Values from experiment

Experiment gives Co (polycrystal, 298 K) a shear modulus of 77 GPa. Experiment gives BC2N (polycrystal, cubic (c-BC2N), nanocrystalline) a shear modulus of 238 GPa.